Laboratory data

formula	static permittivity (lab-measured)
Sm0.9Y0.1TiNbO6 (ceramic, microwave frequency)	43
Ca0.7Nd0.3Ti0.7Ga0.3O3 (ceramic, at microwave frequency)	49